Experimental results

formula, source, zone-centre LO phonon [cm⁻¹]
"ZnSe (F-43m, zincblende, 80 K)", measured, 257
"GaP (F-43m, zincblende, 20 K)", measured, 402
"MgO (Fm-3m, rocksalt)", measured, 707